Experimental results

[experimental] ZnS (F-43m, zincblende, typical moderately doped material, 300 K): electron mobility = 165 cm²/(V s)
[experimental] GaAs (pure material): electron mobility = 8000 cm²/(V s)